Measured properties

CaNiN (for Ni) was studied experimentally, and its effective paramagnetic moment equals 0.39 μB.

As measured, K4Mn(CN)6 (low-spin, for Mn, 300 K) is found to have an effective paramagnetic moment of 2.18 μB.

K2MnFe(CN)6 (from susceptibility at one temperature, for Mn, 293 K) was studied experimentally, and its effective paramagnetic moment equals 6.05 μB.

Sm (α, for Sm, 298 K) was studied experimentally, and its effective paramagnetic moment equals 1.74 μB.